Experiment gives W (certified reference material, 100 K) a linear thermal expansion coefficient of 2.88 10⁻⁶/K.
Experiments find that Bi2O3 (α, mean, 298 to 1003 K) has a linear thermal expansion coefficient of 14 10⁻⁶/K.
Experiments find that PuO2 (Fm-3m, fluorite) has a linear thermal expansion coefficient of 10.9 10⁻⁶/K.
Experiment gives KBr (100 to 600 K) a linear thermal expansion coefficient of 39.6 10⁻⁶/K.